Experimental results

[experimental] C (film, graphene, C 1s, few-layer graphene on Cu, 6 min CVD, for C): core-level binding energy = 284.5 eV
[experimental] HfO2 (film, Hf 4f7/2, for Hf): core-level binding energy = 17.2 eV
[experimental] Eu (4p1/2, for Eu): core-level binding energy = 284 eV
[experimental] SiO2 (film, Si 2p, component for 120° angle, film on Si beyond 40 Å, for Si): core-level binding energy = 102.05 eV
[experimental] AgO (O 1s, average of database entries, for O): core-level binding energy = 529.1 eV
[experimental] BaTiO3 (powder, perovskite, 1s, lattice oxygen component, calcined in air at 700 C, for O, 298 K): core-level binding energy = 529 eV
[experimental] Mo (3d5/2, substrate under CuInSe2 layer, for Mo): core-level binding energy = 227.8 eV
[experimental] Li2Si2O5 (amorphous, O 1s, non-bridging oxygen, un-nucleated glass, C 1s at 284.8 eV, for O): core-level binding energy = 529.2 eV
[experimental] CuFeO2 (polycrystal, delafossite, 2p1/2, for Cu, 298 K): core-level binding energy = 952 eV
[experimental] MnSe2 (powder, Se 3d5/2, for Se): core-level binding energy = 54.46 eV
[experimental] Re (5p1/2, for Re): core-level binding energy = 45.6 eV
[experimental] K (2p3/2, for K): core-level binding energy = 294.6 eV
[experimental] Ni70Au30 (4d3/2, for Au): core-level binding energy = 352.7 eV
[experimental] Cu2O (2p3/2, for Cu): core-level binding energy = 932.2 eV
[experimental] TiN (1s, C 1s at 284.6 eV, for N): core-level binding energy = 397.3 eV
[experimental] Hf (4f7/2, for Hf): core-level binding energy = 14.2 eV